Laboratory data

According to lab measurements, Cu2MnGeS4 has a band gap of 1.9 eV.
According to lab measurements, PbTe (direct, 300 K) has a band gap of 0.29 eV.
According to lab measurements, Rb2Sn2S8 (α, monoclinic) has a band gap of 2.22 eV.
In the laboratory, HfS2 (film, indirect, ALD-grown film) shows a band gap of 1.87 eV.
In the laboratory, GaAs (at low temperatures) shows a band gap of 1.52 eV.
In the laboratory, Al0.32Ga0.68As shows a band gap of 1.9 eV.
According to lab measurements, KF (Fm-3m, rock salt, mostly low-temperature values) has a band gap of 10.8 eV.
According to lab measurements, Sn (Fd-3m, α (diamond structure), zero gap, 298 K) has a band gap of 0.0 eV.